Laboratory data

Mn2O3 (bixbyite, 298 K) was studied experimentally, and its standard entropy equals 26.4 cal/(mol K).

As measured, ZnSO4 (298 K) is found to have a standard entropy of 27 cal/(mol K).

As measured, Pt (fcc) is found to have a standard entropy of 10 cal/(mol K).

CuBr (298.1 K) was studied experimentally, and its standard entropy equals 22.8 cal/(mol K).

MoO3 (298 K) was studied experimentally, and its standard entropy equals 18.7 cal/(mol K).

Ba3(PO4)2 was studied experimentally, and its standard entropy equals 85.1 cal/(mol K).

As measured, S (monoclinic, 298 K) is found to have a standard entropy of 7.81 cal/(mol K).

As measured, NbB (298 K) is found to have a standard entropy of 8.91 cal/(mol K).

As measured, Sb4O6 (Fd-3m, senarmontite, 298 K) is found to have a standard entropy of 52.8 cal/(mol K).

As measured, NbCo3 (298 K) is found to have a standard entropy of 29 cal/(mol K).

As measured, FeI2 (derived from high-temperature equilibrium with literature thermochemical data, 298 K) is found to have a standard entropy of 41.3 cal/(mol K).

Fe3C (cementite, 298 K) was studied experimentally, and its standard entropy equals 25.7 cal/(mol K).

Zr (α, 298 K) was studied experimentally, and its standard entropy equals 9.29 cal/(mol K).

As measured, Sc (α, 298 K) is found to have a standard entropy of 8.28 cal/(mol K).

WS2 (298 K) was studied experimentally, and its standard entropy equals 15.5 cal/(mol K).

As measured, Ca (298 K) is found to have a standard entropy of 9.9 cal/(mol K).

As measured, Li2O (298 K) is found to have a standard entropy of 9.1 cal/(mol K).

Mn5Si3 (298 K) was studied experimentally, and its standard entropy equals 57.097 cal/(mol K).

Ag2WO4 (298 K) was studied experimentally, and its standard entropy equals 49 cal/(mol K).

Dy2O3 (includes estimated low-temperature extrapolation, 298.15 K) was studied experimentally, and its standard entropy equals 35.8 cal/(mol K).

As measured, SiO2 (tridymite (low-temperature form)) is found to have a standard entropy of 10.5 cal/(mol K).

YH3 (hexagonal close-packed, 298.15 K) was studied experimentally, and its standard entropy equals 10.019 cal/(mol K).

As measured, NaCl (298.15 K) is found to have a standard entropy of 17.24 cal/(mol K).

EuCl3 (derived from dissociation pressures with auxiliary thermochemical data, 298 K) was studied experimentally, and its standard entropy equals 34 cal/(mol K).

As measured, CdCl2 (298 K) is found to have a standard entropy of 27.5 cal/(mol K).

AgCl (cerargyrite, 298.15 K) was studied experimentally, and its standard entropy equals 23 cal/(mol K).

WO2 (298 K) was studied experimentally, and its standard entropy equals 12.1 cal/(mol K).

KBr (298 K) was studied experimentally, and its standard entropy equals 22.96 cal/(mol K).

MgO (298 K) was studied experimentally, and its standard entropy equals 6.5 cal/(mol K).

As measured, FeBr2 (CdI2 type (I), 298 K) is found to have a standard entropy of 33.62 cal/(mol K).

As measured, SiO2 (α-cristobalite, 298 K) is found to have a standard entropy of 10.372 cal/(mol K).

As measured, Ca3MgSi2O8 (merwinite, 298 K) is found to have a standard entropy of 60.5 cal/(mol K).